Experiments find that WB2 (microhardness, load-dependent, approximate guide value) has a Vickers hardness of 2530 kgf/mm².
Experiment gives C (Fd-3m, diamond, natural diamond, approximate) a Vickers hardness of 10000 kgf/mm².
Experiment gives NiAl3 a Vickers hardness of 720 kgf/mm².
Experiments find that CrN has a Vickers hardness of 1093 kgf/mm².